Reported measurements

Task: give the experimental result for Fe3C (α, 298 K).
Answer: formation enthalpy 5.8 kcal/mol

Q: What formation enthalpy has been measured for ZnCO3 (298 K)?
A: -194 kcal/mol.

Q: What formation enthalpy has been measured for FeSi2 (298 K)?
A: -19 kcal/mol.

Q: What formation enthalpy has been measured for LiH (Fm-3m, NaCl type)?
A: -21 kcal/mol.

Q: What formation enthalpy has been measured for ReO2?
A: -100 kcal/mol.

Q: What formation enthalpy has been measured for PrAs (Fm-3m, NaCl structure)?
A: -73 kcal/mol.

Task: give the experimental result for AlPO4 (A, 298 K).
Answer: formation enthalpy -414 kcal/mol

Task: give the experimental result for CaO (298 K).
Answer: formation enthalpy -151 kcal/mol

Q: What formation enthalpy has been measured for VSi2 (298 K)?
A: -30 kcal/mol.

Task: give the experimental result for CaSiO3 (298 K).
Answer: formation enthalpy -378 kcal/mol

Task: give the experimental result for Fe(OH)2 (CdI2 type, 298 K).
Answer: formation enthalpy -136 kcal/mol

Task: give the experimental result for Tl2S (298 K).
Answer: formation enthalpy -23 kcal/mol

Task: give the experimental result for MnSb (NiAs type, 298 K).
Answer: formation enthalpy -6.5 kcal/mol

Q: What formation enthalpy has been measured for UGe3 (298 K)?
A: -26 kcal/mol.

Q: What formation enthalpy has been measured for CaSiO3 (298 K)?
A: -379 kcal/mol.

Task: give the experimental result for PdI2(H2O).
Answer: formation enthalpy -87 kcal/mol

Q: What formation enthalpy has been measured for V2O4 (298 K)?
A: -344 kcal/mol.

Task: give the experimental result for FeSi2.33 (298 K).
Answer: formation enthalpy -14 kcal/mol

Q: What formation enthalpy has been measured for KOH (298 K)?
A: -102 kcal/mol.

Q: What formation enthalpy has been measured for BaCO3 (amorphous)?
A: -286 kcal/mol.

Q: What formation enthalpy has been measured for Cr2O3 (298 K)?
A: -270 kcal/mol.

Q: What formation enthalpy has been measured for HfO2 (298 K)?
A: -271 kcal/mol.

Task: give the experimental result for PbS (precipitated solid, 291 K).
Answer: formation enthalpy -22 kcal/mol

Task: give the experimental result for HgO (yellow, precipitated, 298 K).
Answer: formation enthalpy -21 kcal/mol